In the laboratory, H2O (ice I, square of optical refractive index, 243 K) shows an electronic permittivity of 1.72.
According to lab measurements, AgBr (at 5 K or lower, 5 K) has an electronic permittivity of 4.68.
According to lab measurements, AgInTe2 (in the basal plane) has an electronic permittivity of 6.48.
According to lab measurements, SnTe has an electronic permittivity of 45.
In the laboratory, CaO (Fm-3m, rock-salt) shows an electronic permittivity of 3.3.
In the laboratory, CdF2 (Fm-3m, fluorite) shows an electronic permittivity of 2.4.
In the laboratory, GaP shows an electronic permittivity of 9.08.
In the laboratory, FeO (Fm-3m, rocksalt, nonstoichiometric Fe1-xO) shows an electronic permittivity of 9.6.